KHg
Band gap: 0 eV

Cs₂HgSn₃S₈
Band gap: 2.72 eV

Hg₃Te₂UCl₆
Band gap: 2.6 eV

Hg₂TeBr₃
Band gap: 2.03 eV

K₂HgSnSe₄
Band gap: 2.01 eV

HgMg₃
Band gap: 0 eV